Ca3Co4Sn13 has no band gap: it is a metal.

SnMo6S6Se2 is a metallic conductor, and has no band gap.